Values from experiment

compound & method & magnetic order \\
\hline
SrRuO3 (orthorhombic) & experiment & ferromagnetic \\
EuRh6B4 & experiment & ferromagnetic \\